Experimental results

## MnO (400 K)
Measured results
elastic constant C11: 217.2 GPa

## SiC (6H)
Measured results
elastic constant C11: 501 GPa

## LiF
Measured results
elastic constant C11: 124.6 GPa

## SrTiO3
Measured results
elastic constant C11: 318 GPa

## AlN (P63mc, wurtzite)
Measured results
elastic constant C11: 410.5 GPa

## AgGaS2 (I-42d, chalcopyrite)
Measured results
elastic constant C11: 87.9 GPa

## NaNO2 (294 K)
Measured results
elastic constant C11: 30.1 GPa

## NaI (Fm-3m, NaCl structure, adiabatic, 4.2 K)
Measured results
elastic constant C11: 37.61 GPa

## KF (Fm-3m, B1, adiabatic, 298 K)
Measured results
elastic constant C11: 64.85 GPa

## Pd
Measured results
elastic constant C11: 234.1 GPa

## SiO2 (coesite, 298 K)
Measured results
elastic constant C11: 160.8 GPa

## SbSI (paraelectric phase I, listed as constant-D stiffness, paraelectric phase, 295 K)
Measured results
elastic constant C11: 30.9 GPa

## ZrSiO4 (I41/amd, zircon)
Measured results
elastic constant C11: 424.4 GPa

## NH4H2PO4 (273 K)
Measured results
elastic constant C11: 71 GPa

## CeO2 (fluorite, 298 K)
Measured results
elastic constant C11: 403 GPa

## LiF (293 K)
Measured results
elastic constant C11: 111 GPa

## GaAs (293 K)
Measured results
elastic constant C11: 118 GPa

## NaI (cubic, 300 K)
Measured results
elastic constant C11: 30.07 GPa

## KB5O8(H2O)4 (293 K)
Measured results
elastic constant C11: 58.2 GPa

## RbBr (Fm-3m, NaCl type, 298 K)
Measured results
elastic constant C11: 31.63 GPa

## ZnS (cubic)
Measured results
elastic constant C11: 98.1 GPa

## Au (298 K)
Measured results
elastic constant C11: 192 GPa

## LiI (298 K)
Measured results
elastic constant C11: 28.5 GPa

## MgCuZn
Measured results
elastic constant C11: 134 GPa